Experimental results

Task: give the experimental result for GdAlO3 (film, hexagonal, internal photoemission).
Answer: band gap 5.7 eV

Task: give the experimental result for Ba4Ge2SnS8Br2 (orthorhombic).
Answer: band gap 2.1 eV

Q: What band gap has been measured for Al0.3Ga0.7As (direct)?
A: 1.9 eV.

Q: What band gap has been measured for CuBr (γ, cubic, direct, at low temperature)?
A: 3.1 eV.